Measured properties

composition & method & heat of fusion [kJ/mol] \\
\hline
Ni & experiment & 18 \\
KCN (cubic) & experiment & 15 \\
S (monoclinic) & experiment & 1.7 \\
S & experiment & 1.7 \\
KI (Fm-3m, B1) & experiment & 24 \\
CaMgSi2O6 & experiment & 128 \\
CsCl & experiment & 20 \\
CdI2 & experiment & 21 \\
NaVO3 & experiment & 28 \\
CdF2 (cubic) & experiment & 23 \\
MoF4O & experiment & 3.5 \\
NbCl5 & experiment & 30 \\
Tl2O3 & experiment & 53 \\
Au (Fm-3m, fcc) & experiment & 13 \\
ZnF2 & experiment & 40 \\
Pd & experiment & 17 \\
CuI & experiment & 7.9 \\
Cs2MoO4 & experiment & 32 \\
SiO2 (quartz, metastable melting) & experiment & 9.4 \\
RbReO4 & experiment & 22 \\
Li & experiment & 3 \\
Mn & experiment & 13 \\